{"formula": "Ba9MgNb14O45 (tungsten bronze type)", "source": "experimental", "ferroelectric Curie temperature [°C]": -25}
{"formula": "Pb0.93La0.07Zr0.6Ti0.4O3 (ceramic)", "source": "experimental", "ferroelectric Curie temperature [°C]": 160}
{"formula": "Pb(Zr0.53Ti0.47)O3 (perovskite, morphotropic phase boundary composition)", "source": "experimental", "ferroelectric Curie temperature [°C]": 380}
{"formula": "LiNbO3 (approximate, about 6% Li-deficient crystal)", "source": "experimental", "ferroelectric Curie temperature [°C]": 1150}